Laboratory data

- Na0.465Bi0.465Ba0.07TiO3 (ceramic, poled, solid-state reaction): piezoelectric coefficient d33 (lab-measured) 102 pC/N
- Pb(Zn0.3067Nb0.6133Ti0.08)O3 (rhombohedral perovskite, approximate; effective d33 along nonpolar direction, along [001]): piezoelectric coefficient d33 (lab-measured) 2500 pC/N
- Bi0.455Na0.465K0.01Ba0.07Ti0.98Nb0.02O3 (ceramic, textured, Bi0.5Na0.5TiO3 template): piezoelectric coefficient d33 (lab-measured) 29 pC/N
- K0.46Na0.54NbO3 (orthorhombic, after poling, plate cut perpendicular to growth direction): piezoelectric coefficient d33 (lab-measured) 220 pC/N
- Pb(Zn0.3333Nb0.6667)0.2(Zr0.5Ti0.5)0.8O3 (ceramic, poled): piezoelectric coefficient d33 (lab-measured) 500 pC/N
- Ba0.85Ca0.15Ti0.9Zr0.1O3 (ceramic, tetragonal perovskite, 0.15 wt% ZnO nanoparticles added, sintered at 1350 C): piezoelectric coefficient d33 (lab-measured) 420 pC/N
- Pb0.85Ca0.15TiO3 (film, sol-gel film on Si substrate, poled, substrate-clamped): piezoelectric coefficient d33 (lab-measured) 59 pC/N
- BaTiO3 (ceramic, tetragonal perovskite, grain-oriented ceramic, given in pm/V, along [111]): piezoelectric coefficient d33 (lab-measured) 500 pC/N
- SrBi4Ti4O15 (ceramic, Aurivillius, approximate value, undoped): piezoelectric coefficient d33 (lab-measured) 10 pC/N
- CdS (labelled cubic but constants have hexagonal symmetry, 298 K): piezoelectric coefficient d33 (lab-measured) 10 pC/N
- (Ba0.85Ca0.15)(Zr0.1Ti0.9)O3 (ceramic, 0.07 wt% CeO2 added, sintered at 1350 C, poled at 30 kV/cm): piezoelectric coefficient d33 (lab-measured) 507 pC/N
- K0.5Na0.5NbO3 (ceramic, perovskite, approximate, untextured): piezoelectric coefficient d33 (lab-measured) 80 pC/N
- Hf0.93Y0.07O2 (film, effective, converse effect): piezoelectric coefficient d33 (lab-measured) 2.5 pC/N
- AlN (film, effective value, polycrystalline film clamped on Si(111) substrate): piezoelectric coefficient d33 (lab-measured) 5.1 pC/N
- PbNb2O6 (charge sensitivity): piezoelectric coefficient d33 (lab-measured) 80 pC/N
- BaTiO3 ([111]-poled, engineered domains, neutral walls, domain size 100 um, along [111]): piezoelectric coefficient d33 (lab-measured) 235 pC/N
- Pb(Zn0.3017Nb0.6033Ti0.095)O3 (poled along the measured direction, at morphotropic phase boundary, along [001]): piezoelectric coefficient d33 (lab-measured) 1600 pC/N
- KSr2Nb5O15 (ceramic, tungsten bronze, textured 91%, RTGG): piezoelectric coefficient d33 (lab-measured) 65 pC/N
- SrBi7.5Nd0.5Ti7O27 (ceramic): piezoelectric coefficient d33 (lab-measured) 14 pC/N
- BaTi0.96Sn0.04O3 (ceramic, orthorhombic, 298 K): piezoelectric coefficient d33 (lab-measured) 240 pC/N
- BaTiO3 ([111]-poled, engineered domains, neutral walls, domain size 22 um, along [111]): piezoelectric coefficient d33 (lab-measured) 256 pC/N
- PbZr0.53Ti0.47O3 (film, perovskite, maximum value, under 80 kV/cm dc bias, (111)-textured sol-gel film, approximate): piezoelectric coefficient d33 (lab-measured) 180 pC/N
- PbZr0.52Ti0.48O3 (film, oriented film on substrate, along [100]): piezoelectric coefficient d33 (lab-measured) 98 pC/N
- (Pb(Mg0.3333Nb0.6667)O3)0.70(PbTiO3)0.30 (ceramic, <112> grain-oriented ceramic, approximate value, along [112]): piezoelectric coefficient d33 (lab-measured) 1500 pC/N